What is the band gap of EuRu4Sb12? It has none, as it is a metal. LaRu3Si2 is metallic, so its band gap is 0 eV.